Take the band gap of cadmium diarsenide (CdAs2) to be 1.0 eV. The valence and conduction bands of iron diarsenide (FeAs2) are separated by 0.2 eV.